{"formula": "FeCr2O4 (chromite, cubic spinel)", "source": "measured", "Curie temperature [°C]": -185}
{"formula": "Ni (99 wt% Ni, 1 wt% Fe)", "source": "measured", "Curie temperature [°C]": 358}
{"formula": "Pd3Fe (atomically ordered)", "source": "measured", "Curie temperature [°C]": 256}
{"formula": "Li0.7Zn0.2Ti0.2V0.2Fe1.7O4 (Fd-3m, ceramic, spinel)", "source": "measured", "Curie temperature [°C]": 426}
{"formula": "Ni50.3Mn28.5Ga21.2", "source": "measured", "Curie temperature [°C]": 101}
{"formula": "BaZnFe17O27", "source": "measured", "Curie temperature [°C]": 430}
{"formula": "Mg1.3Fe1.4V0.3O4 (Fd-3m, spinel, quenched from 850 C)", "source": "measured", "Curie temperature [°C]": 158}
{"formula": "Fe0.2Ni0.8", "source": "measured", "Curie temperature [°C]": 560}
{"formula": "BaFe12O19 (ceramic, approximate, commercial sintered magnet)", "source": "measured", "Curie temperature [°C]": 450}
{"formula": "Fe0.879Si0.121 (6.5 wt% Si alloy)", "source": "measured", "Curie temperature [°C]": 700}
{"formula": "Fe78Si10B12 (amorphous)", "source": "measured", "Curie temperature [°C]": 460}
{"formula": "Fe0.21Co0.59Ni0.20 (approximate value; nominal 20% Fe, 60% Co, 20% Ni by weight)", "source": "measured", "Curie temperature [°C]": 880}
{"formula": "Y1.29Ca0.75Sm0.4Lu0.56Fe4.25Ge0.75O12 (Ia-3d, film, garnet)", "source": "measured", "Curie temperature [°C]": 203}
{"formula": "Fe0.452Ni0.548 (composition converted from nominal wt% Ni)", "source": "measured", "Curie temperature [°C]": 500}
{"formula": "BaFe11.5Cu0.25Ge0.25O19 (P63/mmc, ceramic, M-type hexagonal ferrite)", "source": "measured", "Curie temperature [°C]": 421}
{"formula": "MnFe2O4 (ceramic, spinel, typical guide value)", "source": "measured", "Curie temperature [°C]": 300}
{"formula": "Fe (Im-3m, bcc)", "source": "measured", "Curie temperature [°C]": 761}
{"formula": "MgFe2O4 (spinel)", "source": "measured", "Curie temperature [°C]": 325}
{"formula": "Fe0.715Ni0.285 (fcc)", "source": "measured", "Curie temperature [°C]": 155}
{"formula": "Fe3O4 (spinel)", "source": "measured", "Curie temperature [°C]": 570}
{"formula": "Fe71Ni7Pr16B6 (amorphous, melt-spun ribbon, before crystallization)", "source": "measured", "Curie temperature [°C]": 178}
{"formula": "Fe7S8 (pyrrhotite, approximate, varies slightly with composition)", "source": "measured", "Curie temperature [°C]": 325}
{"formula": "Tb", "source": "measured", "Curie temperature [°C]": -52}
{"formula": "SrFe12O19 (ceramic, hexagonal, approximate value)", "source": "measured", "Curie temperature [°C]": 460}